formula	density (experimental) [g/cm³]
Li3GaN2 (powder)	3.35
Cu(NH3)4SO4(H2O) (orthorhombic, given as relative density)	1.81
Zr (hcp, low hafnium content)	6.49
TlHgAsS3 (christite)	6.37
V	6.15
TiAl	3.91
Zn (given as specific gravity, 293 K)	7.14
Na3Sb (P63/mmc, hexagonal, calculated from crystal structure)	2.67